Values from experiment

composition	density (measured) [g/cm³]
MnCl2(H2O)4 (298 K)	2.01
NiSi2 (Fm-3m, C1)	4.859
Er	9.015
NiSiF6(H2O)6 (trigonal crystals)	2.109
Pb0.96Mn0.04Se (Fm-3m, NaCl type)	8.14
Ni (from specific gravity)	8.8
Ba3N2 (298 K)	4.783
BaS2O6(H2O)2 (P21/c)	3.124
AlAsO4(H2O)2 (calculated from lattice parameters)	3.06
Fe (Fm-3m, γ (ccp), 1663 K)	7.4
Sb2Se3 (Pnma, orthorhombic)	5.84
CaAl2Si3O10(H2O)3 (Cc, scolecite)	2.3
Li2SO4(H2O)	2.1
MnSeO4 (Pnma, β, ZnSO4 type)	4.157
Ag3Sb (Pmm2, dyscrasite)	9.74
CsZnTmTe3 (calculated from X-ray cell, 153 K)	5.955
NiAl	6.05
NaAl6Sb7Te8Cl24 (triclinic, low-temperature, calculated from X-ray cell, 123 K)	3.5
SnS2 (α)	4.5
CuFeS2 (chalcopyrite, natural mineral, given as specific gravity)	4.2
CaHPO4 (P-1, monetite, calculated from X-ray cell)	2.924
Pb3CuO2(OH)2Cl2 (P21/m, chloroxiphite)	6.763
Zn2AsO4OH (Pnnm, adamite, calculated from X-ray cell)	4.435
Ba2NaNb5O15 (tungsten bronze)	5.39